Laboratory data

| formula | Young's modulus [GPa], measured |
|---|---|
| TiC (298 K) | 435 |
| SiC (α, hexagonal) | 386 |
| Ti (P63/mmc, α, hcp, along c, 298 K) | 145 |
| Si (Fd-3m, diamond, along [110]) | 175 |
| Zr (hcp, average) | 94.5 |
| Nb (293 K) | 104.6 |
| Ti2AlC (film, dense cold-sprayed coating, 7000 uN load, 298 K) | 273 |
| Cu (polycrystal, electroplated, 533 K) | 110 |
| Al2O3 (ceramic, 99.6% pure) | 360 |
| Ni (along [011], 298 K) | 220 |
| Al (film, 75 nm thick film, 40% below bulk) | 42.7 |
| MgO (polycrystal, density 3580 kg/m3, 298 K) | 307.2 |
| Al (Fm-3m, fcc) | 68.9 |
| C (Fd-3m, film, diamond, ultrananocrystalline diamond film) | 980 |
| Nb | 108 |
| Fe (bcc) | 210 |
| C (monolayer, graphene, 2D material, in the basal plane) | 1000 |
| AlN (ceramic) | 279 |
| Au (Fm-3m, fcc) | 71 |
| SiC (ceramic, pressureless sintered, 2% porosity) | 440 |
| Si (mean of four float-zone wafers, 293 K) | 173 |
| Co (P63/mmc, polycrystal, hcp) | 215.2 |
| LiYF4 (I41/a, scheelite, Nd-doped laser crystal) | 75 |
| Al (473 K) | 59 |